Reported measurements

HgGa2Te4 (tetragonal defect chalcopyrite type) by measurement -> unit cell a = 6.025 Å
LiNi0.5Co0.2Mn0.3O2 (R-3m, powder) by measurement -> unit cell a = 2.874 Å, c = 14.248 Å